{"formula": "InAs (maximum, for Se, 1023 K)", "source": "measured", "solid solubility [per cm³]": 4e+20}
{"formula": "Si (for P, 1423 K)", "source": "measured", "solid solubility [per cm³]": 1.3e+21}
{"formula": "Si (for Li)", "source": "measured", "solid solubility [per cm³]": 6.5e+19}
{"formula": "Si (doped with 2e19 cm-3 As, for Mn, 1127 K)", "source": "measured", "solid solubility [per cm³]": 2e+13}
{"formula": "Si (maximum, for B)", "source": "measured", "solid solubility [per cm³]": 5.7e+20}
{"formula": "Si (for Ni)", "source": "measured", "solid solubility [per cm³]": 8e+17}
{"formula": "GaAs (film, electrically active limit, MBE-grown, for Si)", "source": "measured", "solid solubility [per cm³]": 1.3e+19}
{"formula": "SiC (maximum, high temperature (about 2400 C), for Li)", "source": "measured", "solid solubility [per cm³]": 1.8e+18}